As measured, BeAl2O4 (chrysoberyl, natural alexandrite, Brazil) is found to have a density of 3.68 g/cm³.
Si (293 K) was studied experimentally, and its density equals 2.3283 g/cm³.
As measured, Pb3O4 (given as specific gravity) is found to have a density of 9.1 g/cm³.
As measured, Ne (solid, at the triple point, 24.56 K) is found to have a density of 1.44 g/cm³.
CrB (δ, orthorhombic) was studied experimentally, and its density equals 6.1 g/cm³.
Sm2(SO4)3(H2O)8 (291 K) was studied experimentally, and its density equals 2.93 g/cm³.
As measured, SiC (CVD monolithic, unirradiated) is found to have a density of 3.21 g/cm³.
Al2O3 (theoretical (pore-free) density) was studied experimentally, and its density equals 3.99 g/cm³.
AmI3 (Cmcm, PuBr3 type) was studied experimentally, and its density equals 6.95 g/cm³.
As measured, NaAl(SO4)2(H2O)6 (P21/c, tamarugite) is found to have a density of 2.06 g/cm³.
V (initial density of shock-wave samples) was studied experimentally, and its density equals 6.1 g/cm³.
As measured, Th3Si2 (theoretical density) is found to have a density of 9.75 g/cm³.
CaSO4(H2O)0.5 (α-hemihydrate) was studied experimentally, and its density equals 2.75 g/cm³.
FeS2 (Pa-3, pyrite) was studied experimentally, and its density equals 5.04 g/cm³.
As measured, Th3Si2 (tetragonal, theoretical (X-ray) density) is found to have a density of 9.75 g/cm³.
As measured, YS (Fm-3m, polycrystal, NaCl type) is found to have a density of 4.83 g/cm³.
As measured, Se (α-monoclinic) is found to have a density of 4.4 g/cm³.
NiO (fcc) was studied experimentally, and its density equals 6.72 g/cm³.
SiC (hexagonal) was studied experimentally, and its density equals 3.17 g/cm³.
CrS was studied experimentally, and its density equals 4.1 g/cm³.
Lu2O3 (ceramic, Eu-doped) was studied experimentally, and its density equals 9.4 g/cm³.
As measured, TaN (δ, fcc) is found to have a density of 15.6 g/cm³.
As measured, CaO (Fm-3m, rock salt, X-ray density, 298 K) is found to have a density of 3.346 g/cm³.
As measured, CsI (cubic, Tl-doped scintillator) is found to have a density of 4.51 g/cm³.
CeB6 (Pm-3m, D2_1) was studied experimentally, and its density equals 4.801 g/cm³.
As measured, Li2Se (cubic) is found to have a density of 2.91 g/cm³.
As measured, NH4H2PO4 (tetragonal, point group -42m) is found to have a density of 1.799 g/cm³.
As measured, NaAl8V10O38(H2O)30 (P2/m, vanalite, calculated from X-ray cell) is found to have a density of 2.15 g/cm³.
As measured, ZnO (Ga-doped scintillator) is found to have a density of 5.61 g/cm³.
As measured, Ba(Y0.5Pa0.5)O3 (perovskite-type) is found to have a density of 6.92 g/cm³.
As measured, KTaO3 (Pm-3m, cubic perovskite) is found to have a density of 7.012 g/cm³.
Ne (solid, 4 K) was studied experimentally, and its density equals 1.51 g/cm³.